## Mg (P63/mmc, hcp, 80 K)
Experimental results
elastic constant C33: 65.95 GPa

## GaS (P63/mmc, β)
Experimental results
elastic constant C33: 35.8 GPa

## KC8 (stage 1, 298 K)
Experimental results
elastic constant C33: 48.5 GPa

## BaSO4 (barite, 298 K)
Experimental results
elastic constant C33: 105.48 GPa